Laboratory data

Researchers measured Na0.5K0.5NbO3 (ceramic, poled, low signal, 298 K) and found that its piezoelectric coefficient d15 is 306 pC/N.
When ZnO is measured, the piezoelectric coefficient d15 is -12 pC/N.
Researchers measured LiTaO3 and found that its piezoelectric coefficient d15 is 23 pC/N.
Researchers measured PbTiO3 (ceramic, poled ceramic, 298 K) and found that its piezoelectric coefficient d15 is 45 pC/N.
When BaTiO3 (ceramic, tetragonal perovskite, polarized ceramic, 298 K) is measured, the piezoelectric coefficient d15 is 183 pC/N.
When BaTiO3 (ceramic, perovskite, poled ceramic) is measured, the piezoelectric coefficient d15 is 260 pC/N.